{"formula": "LaSe2 (monoclinic, monoclinic angle is gamma, unique axis c)", "source": "experimental", "unit cell": "a = 8.51 Å, b = 8.58 Å, c = 4.25 Å"}
{"formula": "Se (trigonal (γ-Se))", "source": "experimental", "unit cell": "a = 4.34 Å, c = 4.95 Å"}
{"formula": "Ba2CrUO6", "source": "experimental", "unit cell": "a = 8.301 Å"}
{"formula": "KMgF3 (Pm-3m, cubic perovskite type (E21))", "source": "experimental", "unit cell": "a = 4.01 Å"}